Reported measurements

Ca5(PO4)3OH (P63/m, hydroxylapatite, natural mineral, directly measured) was studied experimentally, and its density equals 3.1 g/cm³.
As measured, Ni(NH3)6Cl2 (Fm-3m) is found to have a density of 1.5 g/cm³.
Ba2In2Si3O10S (orthorhombic, calculated from X-ray cell) was studied experimentally, and its density equals 4.8 g/cm³.
CsI (Pm-3m, CsCl type, Tl-doped) was studied experimentally, and its density equals 4.5 g/cm³.
HFeO2 (Pnma, goethite) was studied experimentally, and its density equals 4.3 g/cm³.
InPrSe3 (hexagonal, directly measured density, not X-ray) was studied experimentally, and its density equals 5.9 g/cm³.
YSi2 was studied experimentally, and its density equals 4.3 g/cm³.
As measured, FeS2 (Pa-3, pyrite, approximate specific gravity) is found to have a density of 5 g/cm³.
Rb2O2 (Immm) was studied experimentally, and its density equals 3.8 g/cm³.
ZnTe (F-43m, zincblende) was studied experimentally, and its density equals 5.6 g/cm³.
As measured, Na2B10O16(H2O)10 (sborgite, monoclinic) is found to have a density of 1.7 g/cm³.
As measured, Pb (film, evaporated layer 0.6-1.6 um thick) is found to have a density of 11 g/cm³.
Cu(NH3)4(NO3)2 was studied experimentally, and its density equals 1.8 g/cm³.
As measured, S (monoclinic, 298 K) is found to have a density of 2 g/cm³.
Ca5(PO4)3OH (P63/m, hydroxyapatite) was studied experimentally, and its density equals 3.2 g/cm³.
As measured, Lu2SiO5 (Ce-doped scintillator) is found to have a density of 7.3 g/cm³.
As measured, CuS (P63/mmc, covellite, from specific gravity of mineral) is found to have a density of 4.7 g/cm³.
Mn5(SO4)(OH)8 (P-1, triclinic, X-ray density from cell) was studied experimentally, and its density equals 3.2 g/cm³.
KAlSiO4 (kaliophilite, natural mineral, specific gravity) was studied experimentally, and its density equals 2.5 g/cm³.
CuCl2(H2O)2 was studied experimentally, and its density equals 2.5 g/cm³.
Ca2.3Na1.1K0.1Al6.0Si18.1O48(H2O)15.2 (epistilbite, natural mineral, Berufjord, 0.1% BaO) was studied experimentally, and its density equals 2.2 g/cm³.
As measured, ZnSO4(H2O)7 (goslarite) is found to have a density of 2 g/cm³.
(NH4)2SeBr6 (298 K) was studied experimentally, and its density equals 3.3 g/cm³.
As measured, Sc(NO3)3(H2O)2 is found to have a density of 2.2 g/cm³.
Rb2TeCl6 (Fm-3m) was studied experimentally, and its density equals 3.1 g/cm³.
PbBr2 (lead chloride type) was studied experimentally, and its density equals 6.6 g/cm³.
Cr7C3 (hexagonal) was studied experimentally, and its density equals 6.9 g/cm³.
H2O (ice, printed as specific gravity, 273 K) was studied experimentally, and its density equals 0.9 g/cm³.
As measured, Ca(UO2)4(SO4)2(OH)6(H2O)6 (rabejacite, measured specific gravity) is found to have a density of 4.1 g/cm³.
As measured, Rh2(SO4)3 (R-3) is found to have a density of 3.9 g/cm³.
As measured, HfGeS (tetragonal, X-ray density) is found to have a density of 9.1 g/cm³.
CsAl(SO4)2(H2O)12 (cubic) was studied experimentally, and its density equals 2 g/cm³.